Experimental results

[experimental] Fe2Si4O10(OH)2 (powder, ferripyrophyllite, 2M monoclinic): unit cell = a = 5.26 Å, b = 9.1 Å, c = 19.1 Å
[experimental] BaCeO3 (perovskite, pseudocubic lattice parameter): unit cell = a = 4.377 Å
[experimental] Ag2O3 (orthorhombic): unit cell = a = 12.86 Å, b = 10.49 Å, c = 3.663 Å
[experimental] Cu0.9Si0.05Ge0.05 (Fm-3m, fcc α solid solution): unit cell = a = 3.635 Å
[experimental] Ca3SiO5 (triclinic T II, pseudo-orthohexagonal axes, 953 K): unit cell = a = 24.528 Å, b = 14.27 Å, c = 25.298 Å
[experimental] Hf0.30Ta0.70 (Im-3m, A2 (bcc)): unit cell = a = 3.373 Å
[experimental] FeSe2 (marcasite, 298 K): unit cell = a = 4.8 Å
[experimental] CaZrSi3O9(H2O)3 (R32, calciohilairite): unit cell = a = 20.87 Å, c = 16.002 Å
[experimental] Cu2CdSiS4 (wurtz-stannite, 300 K): unit cell = a = 7.606 Å, b = 6.488 Å, c = 6.256 Å
[experimental] Mn5Si3 (P63/mcm, D8_8): unit cell = a = 6.912 Å, c = 4.812 Å
[experimental] BiMnO3 (perovskite, triclinic perovskite pseudocell, a=c, 300 K): unit cell = a = 3.935 Å, c = 3.935 Å
[experimental] TiCu2 (VAu2 type): unit cell = c = 4.49 Å
[experimental] Ca5(Si5O16H2)(H2O)4 (1.1-nm tobermorite (normal), orthorhombic, pseudocell, typical data): unit cell = a = 5.64 Å, b = 3.68 Å, c = 22.6 Å
[experimental] MgAl2O4 (Fd-3m, spinel, natural crystal, after heating): unit cell = a = 8.085 Å
[experimental] KNa22(SO4)9(CO3)2Cl (P63/m, hanksite): unit cell = a = 10.465 Å, c = 21.191 Å
[experimental] FeO(OH) (lepidocrocite): unit cell = a = 12.4 Å, b = 3.87 Å, c = 3.06 Å
[experimental] Ag2Se (high-naumanite, cubic, 443 K): unit cell = a = 4.993 Å
[experimental] GeSe0.65Te0.35 (cubic, 873 K): unit cell = a = 5.839 Å
[experimental] Zn(OH)Cl (β): unit cell = a = 5.86 Å, b = 6.58 Å, c = 11.33 Å
[experimental] FeSb2 (loellingite, 298 K): unit cell = b = 6.535 Å
[experimental] Bi14PbNb8WO45 (Aurivillius m=1.5, orthorhombic): unit cell = a = 5.448 Å, b = 5.456 Å, c = 20.838 Å
[experimental] LiAlAs2O7 (monoclinic): unit cell = a = 6.583 Å, b = 8.007 Å, c = 4.635 Å
[experimental] TiH2 (high-temperature form, above 37 C): unit cell = a = 4.454 Å
[experimental] B2H6 (P63/mmc, hexagonal): unit cell = a = 4.54 Å, c = 8.69 Å
[experimental] CeZn3 (YZn3 type): unit cell = a = 6.644 Å, b = 4.627 Å, c = 10.437 Å
[experimental] Th2N2P (P-3m1, hexagonal La2O3 type): unit cell = a = 4.006 Å, c = 6.846 Å
[experimental] Ti2Cu (I4/mmm, MoSi2 type): unit cell = a = 2.944 Å
[experimental] La0.667TiO2.870 (P4/mmm, tetragonal A-site-deficient perovskite): unit cell = a = 3.898 Å, c = 7.795 Å
[experimental] Na88(H2O)220Si104Al88O384 (Fd-3, FAU, hydrated zeolite Na-X): unit cell = a = 25.028 Å
[experimental] NdFe12B6 (SrNi12B6 type, metastable): unit cell = a = 9.605 Å, c = 7.541 Å
[experimental] UPtAl (P-62m, Fe2P type, along c): unit cell = c = 4.127 Å
[experimental] Ho (P63/mmc, A3): unit cell = a = 3.576 Å, c = 5.614 Å